Experimental results

Experiment gives LaS (cubic, 298 K) a density of 5.61 g/cm³.
Experiment gives V8C7 (P4332, powder, ordered cubic V8C7, nanostructured powder after vacuum annealing at 900 K) a density of 5.62 g/cm³.
Experiments find that (NH4)2HPO4 (298 K) has a density of 1.6 g/cm³.
Experiment gives PbCuAsO4(OH) (duftite) a density of 6.4 g/cm³.
Experiment gives N2O4 (solid, 78 K) a density of 1.979 g/cm³.
Experiment gives Al2Si2O5(OH)4 (kaolinite) a density of 2.61 g/cm³.
Experiment gives PbCO3 (Pnma, cerussite, given as specific gravity) a density of 6.55 g/cm³.
Experiment gives NiSe2 (Pa-3, 300 K) a density of 6.7948 g/cm³.
Experiments find that In2S3 (P-3m1, γ, layered, stabilised with As) has a density of 4.75 g/cm³.
Experiments find that Zn3B4O9 (amorphous, 298 K) has a density of 3.64 g/cm³.
Experiment gives Cr(NH3)4F2I(H2O) (P21/m, trans isomer) a density of 2.2 g/cm³.
Experiment gives NaAlSi2O6 (C2/c, jadeite) a density of 3.245 g/cm³.
Experiment gives Al3.2Si0.8N2.8O2.2 (8H, calculated from lattice parameters) a density of 3.407 g/cm³.
Experiment gives Pu (γ, face-centered orthorhombic, 508 K) a density of 17.14 g/cm³.
Experiments find that Mn (δ (bcc), high-temperature phase, listed under 20 C) has a density of 6.3 g/cm³.
Experiments find that AmI3 (orthorhombic, 298 K) has a density of 6.9 g/cm³.